| compound | longitudinal speed of sound [m/s], measured |
|---|---|
| SiO2 (quartz, average over directions) | 6000 |
| Cu (Fm-3m, polycrystal, fcc) | 4740 |